Values from experiment

Q: What unit cell has been measured for LiTaO3 (R3c, 298 K)?
A: c = 13.784 Å.

Task: give the experimental result for SrMgP2O7 (monoclinic).
Answer: unit cell a = 5.31 Å, b = 8.3 Å, c = 12.68 Å

Task: give the experimental result for Lu0.5Sc0.5FeO3 (P63cm, polycrystal, hexagonal, 300 K).
Answer: unit cell a = 5.86 Å, c = 11.71 Å

Q: What unit cell has been measured for Ce3Si2 (P4/mbm, U3Si2 type)?
A: a = 7.79 Å, c = 4.36 Å.

Q: What unit cell has been measured for Ce2Ni21B6 (Fm-3m, 298 K)?
A: a = 10.678 Å.

Task: give the experimental result for AuTe2I (orthorhombic).
Answer: unit cell a = 4.735 Å, b = 4.064 Å, c = 12.55 Å

Q: What unit cell has been measured for Cs2CuBr4?
A: a = 10.2 Å, b = 7.97 Å, c = 12.94 Å.

Task: give the experimental result for Se (selenium structure, hexagonal).
Answer: unit cell a = 4.34 Å